Measured properties

Measurements on Mg3Pr (Fm-3m, BiF3 type) yield a unit cell of a = 7.41 Å.

By experiment, one obtains for U2N2As (P-3m1, Ce2O2S type) a unit cell of a = 3.83 Å, c = 6.74 Å.

By experiment, one obtains for Na3Mg4FeSi8O22(OH)2 (magnesio-arfvedsonite, 298 K) a unit cell of a = 9.8 Å, b = 17.83 Å, c = 5.27 Å.

By experiment, one obtains for Ni5P2 (powder, LT, Ni5P2 type, 298 K) a unit cell of a = 6.61 Å.

By experiment, one obtains for Cs2NaInF6 (Fm-3m, powder, K2NaCrF6 type) a unit cell of a = 8.9 Å.

Measurements on RbEu(SO4)2(H2O)4 (powder) yield a unit cell of a = 6.54 Å, b = 18.93 Å, c = 8.7 Å.

By experiment, one obtains for Mo5Si3 (I4/mcm, W5Si3 type) a unit cell of a = 9.62 Å, c = 4.9 Å.

Measurements on NaMnPO4 (natrophilite, natural mineral, minor Fe for Mn) yield a unit cell of a = 6.32 Å, b = 10.52 Å, c = 4.97 Å.